Measured properties

| compound | density [g/cm³], lab-measured |
|---|---|
| MnAl2O4 (Fd-3m, galaxite, spinel, 298 K) | 4.1 |
| Na2SO4(H2O)10 (P21/c, mirabilite) | 1.5 |
| Sb2O3 (specific gravity, commercial pigment or extender grade) | 5.5 |
| Mg3(Si2O5)(OH)4 (antigorite) | 2.6 |
| (NH4)2SO4 (orthorhombic) | 1.8 |
| In | 7.3 |
| ZnS (β, cubic) | 4.1 |
| CuCo2S4 (carrollite) | 4.8 |
| CaCO3 (Pnma, aragonite) | 2.9 |
| Sn (β (tetragonal), 293 K) | 7.3 |
| Eu2B5O9Br (Pnn2) | 4.5 |
| P2O4 (orthorhombic, 294 K) | 2.5 |
| SiC (F-43m, 3C (zincblende)) | 3.2 |
| Fe2SiO4 (fayalite (olivine)) | 4.4 |
| Cu4FeGe2S7 (monoclinic) | 4.3 |
| CaBe(AsO4)(OH) (P21/c, bergslagite) | 3.4 |
| MnSiO3 (rhodonite, triclinic) | 3.7 |
| Ag8GeS6 (canfieldite (cubic), natural mineral) | 6.3 |
| Kr (solid) | 2.8 |
| Rb2S (293 K) | 2.9 |
| NaAlSi3O8 (albite, specific gravity of mineral) | 2.6 |
| Se (amorphous) | 4.3 |
| Pb4FeSb6S14 (jamesonite, monoclinic, specific gravity of mineral) | 5.6 |
| Th6Si11 (β, hexagonal, theoretical (X-ray) density) | 7.9 |
| SiO2 (amorphous, fused silica, neutron irradiated, then annealed at 925 C for 9 h) | 2.2 |
| NiO | 6.8 |
| WC (ceramic, true specific gravity) | 16 |
| VF2 (P42/mnm, rutile, 293 K) | 4 |
| Zn2AsO4OH (P-1, paradamite) | 4.5 |
| (NH4)2SO4 (mascagnite, specific gravity) | 1.8 |
| Al (approximate mean of several sources) | 2.7 |
| ReF7 | 4.3 |